Measured properties

MgO (298 K) | lab-measured | thermal conductivity 71.1 W/(m K)
Al2O3 (ceramic, 99.5% pure sintered) | lab-measured | thermal conductivity 29 W/(m K)
Si3N4 (P63/m, ceramic, β, textured ceramic, perpendicular to the grain alignment direction) | lab-measured | thermal conductivity 52 W/(m K)
HfB2 (hexagonal) | lab-measured | thermal conductivity 104 W/(m K)
CaMgSi2O6 (polycrystal, diopside, 298 K) | lab-measured | thermal conductivity 5.02 W/(m K)
Al2O3 (ceramic, 99.5% pure substrate ceramic, 293 K) | lab-measured | thermal conductivity 35 W/(m K)
Sm (194 K) | lab-measured | thermal conductivity 11 W/(m K)
SiO2 (amorphous, fused silica, fiber, nearly pure silica) | lab-measured | thermal conductivity 1.1 W/(m K)